{"formula": "SnS (4.5e+17 carriers per cm³, Br-doped n-type, approximate, 298 K)", "source": "measured", "Seebeck coefficient [μV/K]": -600}
{"formula": "Cu2SnTe3 (metallic, 298 K)", "source": "measured", "Seebeck coefficient [μV/K]": 30}
{"formula": "NaCo2O4 (anisotropic layered crystal, 298 K)", "source": "measured", "Seebeck coefficient [μV/K]": 100}
{"formula": "Cr (273 K)", "source": "measured", "Seebeck coefficient [μV/K]": 20}
{"formula": "TiSi2", "source": "measured", "Seebeck coefficient [μV/K]": 5.2}
{"formula": "Ba8Ga16Ge30 (3.1e+20 carriers per cm³, clathrate, 300 K)", "source": "measured", "Seebeck coefficient [μV/K]": -66}
{"formula": "Bi1.95Ba1.95Rh0.1O4(RhO2)1.8 (misfit layered, CdI2-like RhO2 layers, metallic, 300 K)", "source": "measured", "Seebeck coefficient [μV/K]": 90}
{"formula": "RuP2 (7.4e+17 carriers per cm³, 300 K)", "source": "measured", "Seebeck coefficient [μV/K]": -350}
{"formula": "La2.22Ca0.775Te4 (polycrystal, 6.7e+20 carriers per cm³, 1250 K)", "source": "measured", "Seebeck coefficient [μV/K]": -300}
{"formula": "Cr (300 K)", "source": "measured", "Seebeck coefficient [μV/K]": 17.3}
{"formula": "TaGeSi", "source": "measured", "Seebeck coefficient [μV/K]": 14}
{"formula": "Si (1.5e+19 carriers per cm³, p-type, B-doped, density is acceptor concentration)", "source": "measured", "Seebeck coefficient [μV/K]": 500}
{"formula": "Ni (electrodeposited interconnected nanowire network, 298 K)", "source": "measured", "Seebeck coefficient [μV/K]": -19.6}
{"formula": "Ta (Im-3m, bcc, 273 K)", "source": "measured", "Seebeck coefficient [μV/K]": -2}
{"formula": "Cu3AsSe4 (2.7e+18 carriers per cm³, sphalerite)", "source": "measured", "Seebeck coefficient [μV/K]": 120}
{"formula": "Ni (older Pb reference scale, 200 K)", "source": "measured", "Seebeck coefficient [μV/K]": -13.5}
{"formula": "Ce2C3 (I-43d, polycrystal, Pu2C3 type, 293 K)", "source": "measured", "Seebeck coefficient [μV/K]": -2.2}
{"formula": "Lu (older Pb reference scale, along b, 300 K)", "source": "measured", "Seebeck coefficient [μV/K]": -8}
{"formula": "Na (298 K)", "source": "measured", "Seebeck coefficient [μV/K]": -5}
{"formula": "Sr (300 K)", "source": "measured", "Seebeck coefficient [μV/K]": 1.1}
{"formula": "VO0.99 (Fm-3m, NaCl type)", "source": "measured", "Seebeck coefficient [μV/K]": -4.2}
{"formula": "Ca (older Pb reference scale, 300 K)", "source": "measured", "Seebeck coefficient [μV/K]": 10.3}
{"formula": "Bi (298 K)", "source": "measured", "Seebeck coefficient [μV/K]": -73.4}
{"formula": "Tl (473 K)", "source": "measured", "Seebeck coefficient [μV/K]": -0.69}